[experimental] Zn4Si2O7(OH)2(H2O) (hemimorphite, single observed shear mode, near a-b plane; along = direction cosines, along [0.029,-0.999,0.034], 298 K): transverse speed of sound = 2713 m/s
[experimental] Zn4Si2O7(OH)2(H2O) (hemimorphite, single observed shear mode, near a-b plane; along = direction cosines, along [-0.735,0.678,0.015], 298 K): transverse speed of sound = 2387 m/s
[experimental] Al55Li35.8Cu9.2 (icosahedral quasicrystal): transverse speed of sound = 3800 m/s
[experimental] CaF2: transverse speed of sound = 3760 m/s
[experimental] O2 (polycrystal, β, 34 K): transverse speed of sound = 726 m/s
[experimental] Ca3TaGa3Si2O14 (langasite type, along c): transverse speed of sound = 3008 m/s
[experimental] Zn4Si2O7(OH)2(H2O) (hemimorphite, single observed shear mode, near a-c plane; along = direction cosines, along [-0.355,-0.004,-0.935], 298 K): transverse speed of sound = 3188 m/s
[experimental] Ce (Fm-3m, fcc (A1)): transverse speed of sound = 1330 m/s
[experimental] LiNbO3 (along a): transverse speed of sound = 4800 m/s
[experimental] Pd0.775Cu0.06Si0.165 (amorphous, as-spun metallic glass ribbon): transverse speed of sound = 1787 m/s
[experimental] CdS (in the basal plane): transverse speed of sound = 1800 m/s
[experimental] BaSnO3 (ceramic, 95% dense): transverse speed of sound = 3814 m/s
[experimental] AlN: transverse speed of sound = 6360 m/s
[experimental] Ge (all polarisations, along [100]): transverse speed of sound = 3500 m/s
[experimental] Ba (Im-3m, W type (bcc)): transverse speed of sound = 1160 m/s
[experimental] Ge (amorphous, film, electron-beam evaporated in UHV): transverse speed of sound = 2360 m/s
[experimental] ZnO (film, oriented film, thickness shear mode): transverse speed of sound = 2945 m/s
[experimental] Ta4AlC3 (β, 413 MAX phase): transverse speed of sound = 3150 m/s
[experimental] O2 (polycrystal, α, 22 K): transverse speed of sound = 716 m/s
[experimental] V (Im-3m, bcc): transverse speed of sound = 2780 m/s
[experimental] H2O (ice): transverse speed of sound = 1949 m/s
[experimental] Nb4AlC3 (413 MAX phase, average, parallel to basal planes, in the basal plane): transverse speed of sound = 4675 m/s